Values from experiment

| formula | density [g/cm³], experimental |
|---|---|
| Mo2C (hexagonal, L'3 type) | 9.18 |